Experimental results

When (K0.4Na0.6Nb0.96Sb0.04O3)0.96(Bi0.5K0.5Zr0.9Hf0.1O3)0.04 (ceramic, R-O-T phase coexistence, 298 K) is measured, the piezoelectric coefficient d33 is 451 pC/N.